Values from experiment

By experiment, one obtains for CdSe (P63mc, wurtzite, second valence band (B), in the basal plane) a hole mass of 0.9 m_e. Measurements on PbTe (band curvature mass, single valley, longitudinal, 298 K) yield a hole mass of 0.27 m_e. Measurements on InSb (F-43m, zincblende, average over directions, light holes) yield a hole mass of 0.016 m_e. By experiment, one obtains for PbTe (valence band edge, single ellipsoid, units of m0, transverse) a hole mass of 0.022 m_e. By experiment, one obtains for CdTe (F-43m, zincblende, along [111], light holes) a hole mass of 0.136 m_e. Measurements on Si (from low-temperature measurements, heavy holes) yield a hole mass of 0.49 m_e. Measurements on CuBr (F-43m, zincblende, heavy holes) yield a hole mass of 1.4 m_e. Measurements on GaN (P63mc, wurtzite, density-of-states) yield a hole mass of 0.66 m_e. By experiment, one obtains for GaSb (heavy holes, 300 K) a hole mass of 0.4 m_e. By experiment, one obtains for ZnSnAs2 (5 to 200 K) a hole mass of 0.35 m_e. Measurements on Ge (Fd-3m, diamond, heavy holes) yield a hole mass of 0.34 m_e. Measurements on HgTe (heavy holes) yield a hole mass of 0.32 m_e.